formula	heat capacity (experimental) [J/(mol K)]
Ho (296.76 K)	27.1
MgCl2 (solidified from melt, 297 to 373 K)	77.52
AlCl3(H2O)6 (hexagonal, 298 K)	297.06
NaCl (approximate, constant pressure)	51.4
NaO2 (92.5% pure sample, corrected for impurities, 296.46 K)	72.09
NaNO3 (298 K)	93.04
Ca3(PO4)2 (α, 298.15 K)	231.6
WOCl4 (298 K)	146.3
Al2O3 (γ, 298 K)	82.7
CaAl2Si2O8 (hexagonal anorthite, sample with 1.76 wt% Fe2O3, 296.06 K)	207.5
Hf (α hexagonal)	25.7
Na (293 to 373 K)	26.78
UO2	65.7
Be (hcp, 298 K)	16.4
KAl3Si3O10(OH)2 (muscovite, natural mica)	344
KClO3 (298 K)	100
Al2O3 (alumina)	81
OsO2 (P42/mnm, tetragonal, 298 K)	57.09
CuO (298.15 K)	42.12
MoS2 (298.15 K)	63.47
Hf (P63/mmc, hcp, 293 K)	25.73
NaBO2 (R-3c, trigonal, 298 K)	65.94
CuCr2O4 (298 K)	148.08
(NH4)2HPO4 (P21/c, monoclinic, 298 K)	182